Measured properties

formula & method & unit cell \\
\hline
Na3Sb (P63/mmc, Na3As type) & experiment & a = 5.366 Å \\
PbFe3H(AsO4)2(OH)6 (R-3m, segnitite) & experiment & a = 7.359 Å, c = 17.113 Å \\
Mo2C (cph (L'_3)) & experiment & a = 3.003 Å \\
BaMnO2.65 (P63/mmc, 4H) & experiment & a = 5.683 Å, c = 9.356 Å \\
NH4Cl0.53Br0.47 (solid) & experiment & a = 3.963 Å \\
Au (Fm-3m, fcc, not marked as room temperature, probably low temperature) & experiment & a = 4.065 Å \\
KBiO3 (cubic) & experiment & a = 10.019 Å \\
LuFeO3 (P63cm, hexagonal) & experiment & a = 5.993 Å, c = 11.634 Å \\
SrBi8Ti7O27 (ceramic, Bi4Ti3O12-SrBi4Ti4O15 intergrowth) & experiment & a = 5.426 Å, b = 5.445 Å, c = 36.92 Å \\
AcOCl (P4/nmm, PbFCl type) & experiment & a = 4.24 Å, c = 7.07 Å \\
Mn0.90Cu0.10 (tetragonally distorted face-centred cell, 307 K) & experiment & c = 3.646 Å \\
MgO (Fm-3m, B1) & experiment & a = 4.208 Å \\
Ti2FeRh5B2 (P4/mbm, 298 K) & experiment & a = 9.083 Å, c = 3.013 Å \\
Fe21Mo2C6 (D8_4 ordered) & experiment & a = 10.546 Å \\
P4S7 (β, orthorhombic) & experiment & a = 8.14 Å, b = 11.43 Å, c = 11.39 Å \\
Th7Rh3 (P63mc, D10_2) & experiment & a = 10.02 Å \\
BaSb3O5(OH) & experiment & a = 8.974 Å, b = 5.714 Å, c = 14.195 Å \\
BaBiSe3 & experiment & a = 17.24 Å, b = 16 Å, c = 4.37 Å \\
CoZnTiO4 (Fd-3m, spinel) & experiment & a = 8.448 Å \\
NH4CdF3 (Pm-3m, cubic perovskite, cubic phase, above 331 K) & experiment & a = 4.401 Å \\
NbPS (powder) & experiment & a = 3.438 Å, b = 11.88 Å, c = 4.725 Å \\
Fe (α, from fit to thermal expansion data, at 0 C, 273 K) & experiment & a = 2.866 Å \\
IrBiTe (Pa-3, mayingite) & experiment & a = 6.502 Å \\
Al2O3 (γ) & experiment & a = 7.8 Å \\
CaCO3(H2O) (monohydrocalcite) & experiment & a = 10.553 Å, c = 7.54 Å \\
Li3P (Na3As type) & experiment & a = 4.273 Å, c = 7.595 Å \\
Cd (P63/mmc, polycrystal, hcp, 298 K) & experiment & a = 2.979 Å, c = 5.616 Å \\
Ca2SiO4 (P63/mmc, α) & experiment & a = 5.579 Å, c = 7.15 Å \\
YMo6S8 (R-3, rhombohedral, hexagonal axes) & experiment & a = 9.08 Å, c = 11.25 Å \\
Ba2Cd(SCN)6(H2O)7 & experiment & a = 9.436 Å, b = 14.697 Å, c = 18.271 Å \\
CdAl2Se4 (tetragonal, chalcopyrite type) & experiment & a = 5.735 Å \\
Cs2Pt(CN)4Cl0.3 (body-centered tetragonal) & experiment & a = 13.176 Å, c = 5.718 Å \\